Laboratory data

formula, source, unit cell
"K2.0Ca1.7Na0.4Al5.3Si10.6O32(H2O)13.5 (phillipsite, 298 K)", experimental, "a = 9.87 Å, b = 14.3 Å, c = 8.67 Å"
"Zr4Rh2N (Fd-3m, eta (filled Ti2Ni type))", experimental, a = 12.34 Å
"PbFe12O19 (P63/mmc, magnetoplumbite (M-type), 298 K)", experimental, "a = 5.88 Å, c = 23.02 Å"
"Ca0.298Sr0.702C2O4(H2O)2 (I4/m, powder, weddellite)", experimental, "a = 12.71 Å, c = 7.5 Å"
PbBe2(PO4)2 (hurlbutite type), experimental, "a = 8.09 Å, b = 9.02 Å, c = 8.39 Å"
"NiFe2O4 (Fd-3m, spinel, bulk)", experimental, a = 8.34 Å
IrP2 (RhSb2 type), experimental, "b = 5.79 Å, c = 5.85 Å"
"MnHg (powder, body-centred tetragonal, 93 K)", experimental, "a = 3.29 Å, c = 3.31 Å"
"Cs2LiYbCl6 (Fm-3m, elpasolite (cubic K2NaAlF6 type))", experimental, a = 10.42 Å
"Fe (Im-3m, bcc, zero-pressure value of pressure fit, 296 K)", experimental, a = 2.87 Å
AlPO4 (C30), experimental, a = 5.01 Å
"TiNi2Sn (Fm-3m, powder, AlCu2Mn type)", experimental, a = 6.09 Å
"CeIr3Si2 (ErRh3Si2 type, 298 K)", experimental, "a = 7.18 Å, b = 9.73 Å, c = 5.6 Å"
Na2SnO3 (monoclinic Li2SnO3 type), experimental, "a = 5.5 Å, b = 9.53 Å"
"HCl (α, deuterated, DCl, 92.4 K)", experimental, "a = 5.08 Å, b = 5.41 Å, c = 5.83 Å"
S6N4(SO3F)2, experimental, "a = 6.1 Å, b = 11.71 Å, c = 9.77 Å"
CsInSnSe4 (orthorhombic), experimental, b = 7.9 Å
ErAs, experimental, a = 5.73 Å
YCl3 (monoclinic), experimental, "a = 6.93 Å, b = 11.94 Å, c = 6.44 Å"
"Co (P63/mmc, α, hcp, 293 K)", experimental, "a = 2.5 Å, c = 4.06 Å"
"TiS2 (P-3m1, CdI2 type)", experimental, c = 5.7 Å
Ba2Si3O8 (monoclinic), experimental, c = 13.95 Å
"MnTiO3 (perovskite, GdFeO3 type (MnTiO3 III), extrapolated to ambient pressure from high-pressure data, 298 K)", experimental, "a = 5.14 Å, b = 5.33 Å, c = 7.46 Å"
"Hg0.5Pd0.5F2 (Pa-3, high-pressure PdF2 type)", experimental, a = 5.43 Å